Experimental results

Q: What Schottky barrier for electrons has been measured for Si (n-type; average where reported values spread, with Ti, 300 K)?
A: 0.6 eV.